composition, source, hole mobility [m²/(V s)]
"Ge (high purity, 77 K)", measured, 4.2
"SiC (P63mc, 6H, low field, 298 K)", measured, 0.006